Researchers measured W (for W) and found that its heat of adsorption is 5.83 eV.

When Re (desorption energy per atom at low coverage, for Th, 2203 to 2468 K) is measured, the heat of adsorption is 8.3 eV.

Researchers measured NaCl (for Al) and found that its heat of adsorption is 0.6 eV.

When W (binding energy of single adsorbed atoms, for Cs) is measured, the heat of adsorption is 2.8 eV.

When W (desorption energy of neutral atoms, clean surface, for Ba) is measured, the heat of adsorption is 4.68 eV.

Researchers measured W (adsorbed and desorbed as positive ion, for K+) and found that its heat of adsorption is 2.43 eV.

When W ((110) face, single adatom binding energy, derived from desorption field relative to W adatom, for Ta) is measured, the heat of adsorption is 8.4 eV.

When Ni ((100) face, for CO) is measured, the heat of adsorption is 1.26 eV.

Researchers measured W ((110) face, low coverage, for Cs) and found that its heat of adsorption is 3.08 eV.

When NaCl ((100) face, single adatoms, from island nucleation experiments, for Ag) is measured, the heat of adsorption is 0.41 eV.

Researchers measured W ((110) face, single adatom binding energy, derived from desorption field relative to W adatom, for Os) and found that its heat of adsorption is 8.3 eV.

When Ag (film, desorption energy of adatom, fresh film, for Cd) is measured, the heat of adsorption is 1.6 eV.

When Ni (fcc, per H atom, relative to free H atom, for H) is measured, the heat of adsorption is 2.71 eV.

When W (binding energy of single adsorbed atoms, for Rb) is measured, the heat of adsorption is 2.6 eV.

When C (graphite, for HD) is measured, the heat of adsorption is 0.0474 eV.

Researchers measured Ni (desorption energy, sub-monolayer, for H2O) and found that its heat of adsorption is 0.55 eV.